SnSe
Bandgap: 0.9 eV

CdSnP2
Bandgap: 1.17 eV